Measured properties

By experiment, one obtains for K2SeO4 (Pnma, Se-O(3), corrected for thermal motion, for Se-O) a bond length of 1.648 Å.
By experiment, one obtains for Na (for Na-Na) a bond length of 3.67 Å.
By experiment, one obtains for CaSi2 (R-3m, CaSi2 type, average, for Ca-Si) a bond length of 2.992 Å.
Measurements on Ga (normal form, single nearest neighbour, for Ga-Ga) yield a bond length of 2.47 Å.